{"formula": "Pt20Pu31 (I4/mcm, average over sites, for Pu-Pt)", "source": "experimental", "bond length [Å]": 3.06}